Values from experiment

composition	Schottky barrier for electrons (lab-measured) [eV]
Si (n-type Si, polycrystalline metal, with Ca)	0.4
CdTe (low-resistivity n-type, with Mg)	0.4
Si ((111) face, 7x7 interface structure, as deposited at room temperature, with Ag)	0.69
GaP (with Mg, 300 K)	1.04
ZnO (film, mean barrier, with Pd)	1.08
ZnO ((0001) face, Zn-terminated, n-type, with Au)	0.43
Si ((111) face, n-type, with Cr)	0.55
GaN (approximate; Ni/Au contact; high-temperature I-V and low-temperature C-V agree, with Ni)	1.1
SiO2 (amorphous, film, metal-SiO2-Si(100) tunnel diodes, oxide 2-4 nm, mean value, with Au)	4.2
Si ((111) face, type A epitaxial interface, 7-fold, ideality factor 1.4, with CoSi2)	0.78
Si (n-type Si, with Pd)	0.77
Si (n-type, etched surface, with Ni)	0.67